Experimental results

| compound | band gap [eV], lab-measured |
|---|---|
| Cu2HgSnSe4 (I-42m, stannite, direct, 300 K) | 0.17 |
| Ga0.935Al0.065Sb (direct) | 0.82 |
| GaAs (direct, Γ point) | 1.52 |
| CuInSe2 (film, copper-poor, deposited at 450 C) | 1.02 |
| AlP (F-43m, zincblende, indirect, X valley, 0 K) | 2.52 |
| CdSiP2 (I-42d, chalcopyrite, pseudodirect, thermoabsorption, 90 K) | 2.08 |
| Si (indirect, high purity, 298 K) | 1.12 |
| Tl6SI4 | 2.04 |